Ti3O5 (α, 298 K) | measured | monoclinic angle β 91.75 °
CsTi2Cl7 | measured | monoclinic angle β 92.175 °
Tl4O3 (monoclinic) | measured | monoclinic angle β 109.4 °
Tm2LiGe4 (powder, mP8-Tm2LiGe4 type) | measured | monoclinic angle β 104.21 °